- H2O (ice, low-frequency limit, annealed crystal, in the basal plane, 195 K): static permittivity (experimental) 126